{"formula": "Os (293 K)", "source": "measured", "density [kg/m³]": 22480}